Q: What hyperfine field has been measured for Ni (dilute implanted 129I impurity with one trapped vacancy, for I, 4.2 K)?
A: 266 kOe.

Q: What hyperfine field has been measured for Co2MnGe (Co site, low temperature, field is negative, for Co)?
A: 140.2 kOe.

Task: give the experimental result for Fe (Im-3m, bcc, for Fe, 4.2 K).
Answer: hyperfine field 342 kOe

Task: give the experimental result for Fe0.02Co0.98TiO3 (ilmenite, for Fe, 4.2 K).
Answer: hyperfine field 106 kOe

Q: What hyperfine field has been measured for Fe2O3 (powder, maghemite, A (tetrahedral) site, for Fe, 80 K)?
A: 519 kOe.

Task: give the experimental result for La0.7Sr0.3MnO3 (Mn site, for Mn, 78 K).
Answer: hyperfine field 360 kOe

Q: What hyperfine field has been measured for Mn2Sn (for Sn, 0 K)?
A: 200 kOe.

Q: What hyperfine field has been measured for GdMn2 (Fd-3m, C15, for Mn, 1.4 K)?
A: 130 kOe.

Task: give the experimental result for CoFe2O4 (Fd-3m, spinel, average of unresolved A and B sites, for Fe, 298 K).
Answer: hyperfine field 516 kOe

Task: give the experimental result for Ti0.24Fe2.76O4 (Fd-3m, spinel, B site Fe2.5+, for Fe, 298 K).
Answer: hyperfine field 447 kOe

Q: What hyperfine field has been measured for Fe2PO5 (I41/amd, β, filled lipscombite structure, Fe(III), first sextet, for Fe, 4.2 K)?
A: 530 kOe.

Task: give the experimental result for Fe0.9824C0.0176 (martensite, Fe next-nearest neighbour to octahedral C, for Fe, 298 K).
Answer: hyperfine field 304 kOe

Task: give the experimental result for Fe0.9932Ti0.0068 (polycrystal, satellite spectrum, Fe atoms with Ti near neighbours, for Fe).
Answer: hyperfine field 307.3 kOe

Task: give the experimental result for Fe0.28TaS2 (average over a distribution of Fe sites, for Fe, 4.2 K).
Answer: hyperfine field 185 kOe

Task: give the experimental result for Fe0.526Co0.474Cl2(H2O)2 (component I, 78% intensity, for Fe, 4.2 K).
Answer: hyperfine field 260 kOe

Q: What hyperfine field has been measured for Fe (Mn impurity in Fe, near 0 K, for Mn)?
A: 227 kOe.

Q: What hyperfine field has been measured for Fe2B (peak of field distribution, phase in boron-implanted steel surface, for Fe)?
A: 236 kOe.

Task: give the experimental result for Co2VSn (Fm-3m, Heusler, for Sn, 4.2 K).
Answer: hyperfine field 9.9 kOe

Q: What hyperfine field has been measured for Mn0.2Zn0.8Fe2O4 (B site, fitted pattern 2, in 50 kOe applied field, for Fe, 15 K)?
A: 462 kOe.

Task: give the experimental result for FeCl2 (R-3m, CdCl2 type, for Fe, 4.2 K).
Answer: hyperfine field 4 kOe

Task: give the experimental result for Fe0.95C0.05 (martensite, Fe nearest neighbour to octahedral C, for Fe).
Answer: hyperfine field 269 kOe

Q: What hyperfine field has been measured for Yb3Fe5O12 (garnet, octahedral site, for Fe, 303 K)?
A: 483 kOe.

Q: What hyperfine field has been measured for Fe2O3 (powder, maghemite, B (octahedral) site, for Fe, 450 K)?
A: 465 kOe.

Q: What hyperfine field has been measured for Y2Co14B (site 4c, for Co, 4.2 K)?
A: 186 kOe.

Task: give the experimental result for SmFeO3 (orthoferrite, extrapolated to 0 K, for Fe).
Answer: hyperfine field 552 kOe

Q: What hyperfine field has been measured for LiFeNi3TeO8 (orthorhombic spinel-derived, tetrahedral A site, for Fe, 77 K)?
A: 370 kOe.

Task: give the experimental result for Fe2.5Mn0.5Si (A,C site, first of three resolved fields, for Fe, 77 K).
Answer: hyperfine field 200 kOe

Task: give the experimental result for Cr1.996Fe0.004O3 (R-3c, corundum, for Fe, 295 K).
Answer: hyperfine field 93 kOe

Task: give the experimental result for Eu3Fe5O12 (garnet, one of two Eu sites; temperature given as (0) K, for Eu, 0 K).
Answer: hyperfine field 630 kOe

Q: What hyperfine field has been measured for Sr2Fe1.04Ru0.96O6 (Pnma, polycrystal, Fe4+ minor subspectrum, wide distribution, for Fe, 4.2 K)?
A: 314 kOe.

Task: give the experimental result for FeNi (tetrataenite, phase in Chinga meteorite, for Fe, 295 K).
Answer: hyperfine field 302.8 kOe

Task: give the experimental result for Ho (P63/mmc, polycrystal, hcp, dilute 111Cd impurity, low-field site, for Cd, 4.2 K).
Answer: hyperfine field 139 kOe